compound	activation energy of ionic conduction (measured) [kcal/mol]
NH4H2PO4 (for H, 358 to 413 K)	20.4
Ag19I15P2O7 (for Ag)	3.3
KH2PO4 (low-temperature regime, for H, along c)	12.65
H2O (ice, for H)	11